Laboratory data

| formula | refractive index, experimental |
|---|---|
| NaCl (at 546 nm) | 1.55 |
| AgBr (mean over 0.45-30 um) | 2.2 |
| NaFe3(PO4)2(OH)4(H2O)2 (P41, at 589 nm, avelinoite, along c) | 1.769 |
| Al2SiO5 (P-1, at 589 nm, kyanite, 0.003 Fe per formula unit, middle principal value) | 1.7236 |
| SiO2 (amorphous, at 589.262 nm, glass) | 1.4584 |
| BaF2 (at 589 nm, 8-coordinate polymorph) | 1.475 |
| BaSO4 (at 550 nm, baryte, mean index) | 1.64 |
| Ti (at 700 nm) | 3.3 |
| ZnO (at 400 nm, along c) | 2.23 |
| CaF2 (film, at 1550 nm) | 1.43 |
| Cs2CuCl4 (at 589 nm, middle principal value) | 1.648 |
| Au (at 1937.5 nm) | 1.09 |
| H2O (ice, visible light) | 1.3 |
| CsV(SO4)2(H2O)12 (cubic alum, green light) | 1.4807 |
| Fe (at 589 nm, 300 K) | 2.8 |
| ZnO (at 600 nm, uniaxial crystal, in the basal plane) | 1.999 |